Experimental results

Researchers measured P3N5 (from colourless (white) P) and found that its formation enthalpy is -81.5 kcal/mol. Researchers measured Zn(NH2)2 (298 K) and found that its formation enthalpy is -38.8 kcal/mol. When Nd(BrO3)3(H2O)9 (298 K) is measured, the formation enthalpy is -856.7 kcal/mol. When B2O3 (amorphous) is measured, the formation enthalpy is -299.1 kcal/mol.